Measured properties

K0.48Na0.52NbO3 (ceramic) by measurement -> piezoelectric coefficient d33 114 pC/N
Sr0.8Ca0.2Bi4Ti4O15 (ceramic, Fe2O3 added, before 500 °C exposure, 298 K) by measurement -> piezoelectric coefficient d33 12 pC/N
Na0.5Bi0.5TiO3 (R3c, ceramic, rhombohedral perovskite, 298 K) by measurement -> piezoelectric coefficient d33 73 pC/N
K0.47Na0.53NbO3 (poled along pseudocubic [001]) by measurement -> piezoelectric coefficient d33 220 pC/N
PbMg0.2333Nb0.4667Ti0.3O3 (<001> oriented, poled commercial crystal, along [001]) by measurement -> piezoelectric coefficient d33 1500 pC/N
BaTiO3 (ceramic, approximate value) by measurement -> piezoelectric coefficient d33 190 pC/N
Gd2(MoO4)3 (orthorhombic, point group mm2) by measurement -> piezoelectric coefficient d33 0.5 pC/N
Bi0.3664Pb0.6336Sc0.3564Ti0.6386Zn0.005O3 (ceramic, near morphotropic phase boundary) by measurement -> piezoelectric coefficient d33 520 pC/N
(K0.47Na0.47Li0.06)0.985Bi0.005NbO3 by measurement -> piezoelectric coefficient d33 185 pC/N
BaBi4Ti4O15 (ceramic, orthorhombic Aurivillius, 298 K) by measurement -> piezoelectric coefficient d33 7 pC/N
PbZr0.52Ti0.48O3 (film, inverse effect, film clamped on platinized Si) by measurement -> piezoelectric coefficient d33 31 pC/N
Pb0.95Ca0.05TiO3 (film, sol-gel film on Si substrate, poled, substrate-clamped) by measurement -> piezoelectric coefficient d33 50 pC/N